[measured] BP (298 K): static permittivity = 11.6
[measured] K0.8Na0.2NbO3 (orthorhombic, [001]c-poled multidomain, clamped (constant strain), along [001]): static permittivity = 141
[measured] KTiOAsO4 (orthorhombic, unclamped, along b): static permittivity = 12
[measured] Al2O3 (ceramic, 99.5% purity, at 8.5 GHz, 773 K): static permittivity = 9.82
[measured] SiO2 (gate dielectric): static permittivity = 3.9
[measured] Ga2O3 (C2/m, β, semi-insulating, 20 kHz to 1 MHz, along perpendicular to (100), 298 K): static permittivity = 10.2
[measured] Sr4Ce2Ti7O22 (ceramic, at microwave (GHz) frequency): static permittivity = 133
[measured] MgCo3Nb2O9 (ceramic, at microwave frequency): static permittivity = 15.2
[measured] Sr3Ce2Ti6O19 (ceramic, at microwave (GHz) frequency): static permittivity = 123
[measured] Mg3CoNb2O9 (ceramic, corundum-type, at microwave frequencies): static permittivity = 12.3
[measured] TiTe3O8 (ceramic, cubic, microwave frequency, dense single-phase ceramic): static permittivity = 50
[measured] RbH2PO4 (tetragonal, small-signal, in the basal plane, 298 K): static permittivity = 35
[measured] ZnS (hexagonal (6mm), unclamped, in the basal plane): static permittivity = 8.7
[measured] BaTiO3 (ceramic, 95% dense, 4 um grains, 303 K): static permittivity = 2892
[measured] CuCl2 (at 3 MHz): static permittivity = 10
[measured] Be3Al2Si6O18 (beryl, in the basal plane): static permittivity = 7.6
[measured] CsH3(SeO3)2 (component 33, at 0.1 MHz, 273 K): static permittivity = 12
[measured] Ca0.8Sm0.1333TiO3 (ceramic, at microwave frequency): static permittivity = 119
[measured] MgAl2O4 (Fd-3m, ceramic, spinel, microwave frequency, sintered at 1450 C): static permittivity = 8.5
[measured] PbZr0.2Ti0.8O3 (film, at 1 kHz, epitaxial film, along [001]): static permittivity = 230
[measured] Ba(La0.5Ta0.5)O3 (ceramic, microwave): static permittivity = 37
[measured] BaNiF4 (at 100 MHz, along c, 298 K): static permittivity = 8
[measured] Bi3.25Nd0.75Ti3O12 (film, highly c-axis oriented): static permittivity = 156
[measured] Bi2(Zn0.3333Nb0.6667)2O7 (Fd-3m, film, cubic pyrochlore, sol-gel film fired at 600 °C, weakly crystallized): static permittivity = 95